Reported measurements

As measured, CdS (approximate, for Yb, 1233 K) is found to have a diffusion coefficient of 1.3e-09 cm²/s. As measured, Ge (for He, 1100 K) is found to have a diffusion coefficient of 4e-06 cm²/s. Bi2Fe4O9 (Pbam, powder, 18O tracer, mean crystal radius 113 nm, for O, 1073 K) was studied experimentally, and its diffusion coefficient equals 5e-17 cm²/s. As measured, Si (for Au, 1680 K) is found to have a diffusion coefficient of 4.8e-07 cm²/s.